Values from experiment

Researchers measured SbF3 (298 K) and found that its standard entropy is 30.4 cal/(mol K).
Researchers measured CdBr2 (298 K) and found that its standard entropy is 33.18 cal/(mol K).
Researchers measured Ti2O3 (II, 298 K) and found that its standard entropy is 18.83 cal/(mol K).
When BaI2 (298 K) is measured, the standard entropy is 39.47 cal/(mol K).